Experimental results

compound	Curie-Weiss temperature (experimental) [K]
Li0.05Mn0.95Se (Fm-3m, NaCl type, fitted only up to 300 K)	-53
PrAg2In (Fm-3m, L2_1 (Heusler))	-16
YbP	-11
Er (P63/mmc, hcp, polycrystal or directional average)	42
NiSiF6(H2O)6 (in the basal plane)	0.085
Fe0.10TaSe2 (2H, along c)	2.3
CuVO3 (CuVO3 I, triclinic distorted ilmenite)	-41
CoF2	-50